Values from experiment

PbTiO3 (cubic Pm-3m to tetragonal P4mm transition) was studied experimentally, and its ferroelectric Curie temperature equals 765 K.
As measured, SrBi2Nb1.333Ta0.667O9 is found to have a ferroelectric Curie temperature of 625 K.
GeTe (approximate) was studied experimentally, and its ferroelectric Curie temperature equals 673 K.
Pb3Fe2WO9 (Pm-3m, cubic perovskite) was studied experimentally, and its ferroelectric Curie temperature equals 180 K.
As measured, Ba2NaNb5O15 (approximate) is found to have a ferroelectric Curie temperature of 833 K.
TbMnO3 (perovskite, onset of cycloidal spin order inducing polarisation along c) was studied experimentally, and its ferroelectric Curie temperature equals 28 K.
Pb3NiNb2O9 was studied experimentally, and its ferroelectric Curie temperature equals 148 K.
GeTe (R3m, rhombohedral, approximate) was studied experimentally, and its ferroelectric Curie temperature equals 720 K.
As measured, Ni3V2O8 (Cmce, spin-spiral induced ferroelectricity) is found to have a ferroelectric Curie temperature of 6.3 K.
As measured, Sr0.55Ba0.45MnO3 (P4mm, tetragonal perovskite, approximate, quoted for x = 0.44 and 0.45 together) is found to have a ferroelectric Curie temperature of 350 K.
As measured, NaSr2Nb5O15 (orthorhombic) is found to have a ferroelectric Curie temperature of 543 K.
As measured, BaTi0.95Zr0.05O3 (ceramic) is found to have a ferroelectric Curie temperature of 378 K.